Researchers measured AlN (P63mc, wurtzite, E1) and found that its zone-centre LO phonon is 916.3 cm⁻¹.
Researchers measured ZnS (F-43m, zincblende, 298 K) and found that its zone-centre LO phonon is 352 cm⁻¹.
When NaBr is measured, the zone-centre LO phonon is 201 cm⁻¹.
Researchers measured ZnTe (cubic) and found that its zone-centre LO phonon is 206 cm⁻¹.
When CsCl (Pm-3m, CsCl type) is measured, the zone-centre LO phonon is 160 cm⁻¹.
Researchers measured PbF2 (Fm-3m, fluorite, 100 K) and found that its zone-centre LO phonon is 340 cm⁻¹.
Researchers measured AlP (F-43m, zincblende, 298 K) and found that its zone-centre LO phonon is 499 cm⁻¹.
Researchers measured In0.53Ga0.47As (film, zincblende, InAs-like mode, approximate, film on InP) and found that its zone-centre LO phonon is 237 cm⁻¹.